K2Au4CdS4
Band-gap energy: 2.79 eV

Na6Cd7S10
Band-gap energy: 2.62 eV